Measured properties

[measured] Bi (mean over range, 273 to 373 K): heat capacity = 26 J/(mol K)
[measured] Pd (298.15 K): heat capacity = 25.99 J/(mol K)